Reported measurements

Task: give the experimental result for RbH2AsO4 (at 694.3 nm, tetragonal, d36, relative to KDP).
Answer: second-harmonic coefficient 0.39 pm/V

Task: give the experimental result for RbH2PO4 (at 694.3 nm, d36, measured relative to KDP).
Answer: second-harmonic coefficient 0.36 pm/V

Task: give the experimental result for LiNbO3 (at 1152.3 nm, d31).
Answer: second-harmonic coefficient 5.2 pm/V

Task: give the experimental result for LiB3O5 (at 1064 nm, d33, axes XYZ = a,c,b).
Answer: second-harmonic coefficient 0.04 pm/V

Q: What second-harmonic coefficient has been measured for Ag3AsS3 (d31)?
A: 13 pm/V.

Task: give the experimental result for CsB3O5 (at 1064.2 nm, d14, measured relative to d22 of BBO).
Answer: second-harmonic coefficient 1.2 pm/V

Q: What second-harmonic coefficient has been measured for LiTaO3 (d22)?
A: 2 pm/V.

Q: What second-harmonic coefficient has been measured for KNbO3 (orthorhombic (mm2), d24, fundamental 1064 nm where available)?
A: -12 pm/V.

Task: give the experimental result for SiO2 (α-quartz, chi(2) xyz element, chi = 2d).
Answer: second-harmonic coefficient 0.02 pm/V

Q: What second-harmonic coefficient has been measured for Li2B4O7 (at 1064.2 nm, d33, absolute value)?
A: 0.47 pm/V.

Q: What second-harmonic coefficient has been measured for GaP (F-43m, at 1058 nm, zincblende, d14)?
A: 72 pm/V.

Q: What second-harmonic coefficient has been measured for Ba2NaNb5O15 (at 1064.2 nm, d24)?
A: -13 pm/V.

Task: give the experimental result for LiNbO3 (at 1064 nm, d33).
Answer: second-harmonic coefficient -27 pm/V

Q: What second-harmonic coefficient has been measured for BaB2O4 (at 1064 nm, β, d22)?
A: 2.1 pm/V.

Task: give the experimental result for ZnO (at 1058.2 nm, chi(2)zzz, equal to 2 d33).
Answer: second-harmonic coefficient -14 pm/V

Task: give the experimental result for CdSe (at 1058 nm, hexagonal, d33).
Answer: second-harmonic coefficient 80 pm/V